Measured properties

composition & method & piezoelectric coefficient e33 [C/m²] \\
\hline
KNbO3 & experiment & 4.4 \\
Li2B4O7 (298 K) & experiment & 0.93 \\
LiTaO3 & experiment & 1.804 \\
LiIO3 (point group 6) & experiment & 1.03 \\
PbZr0.5Ti0.5O3 (ceramic, tetragonal, poled pure ceramic, low temperature, derived from measured d constants) & experiment & 11.9 \\
BaTiO3 (ceramic, poled, transversely isotropic) & experiment & 18.6 \\
ZnO (hexagonal 6 mm, 298 K) & experiment & 0.96 \\
(Pb(Zn0.3333Nb0.6667)O3)0.92(PbTiO3)0.08 (poled along pseudocubic [001]) & experiment & 15.4 \\
Sr0.5Ba0.5Nb2O6 & experiment & 10.3 \\
Li2B4O7 & experiment & 0.928 \\
AlN (wurtzite) & experiment & 1.55 \\
PbTiO3 & experiment & 3.4 \\
PbTiO3 & experiment & 5 \\
BaTiO3 (ceramic, poled, low signal, 298 K) & experiment & 17.5 \\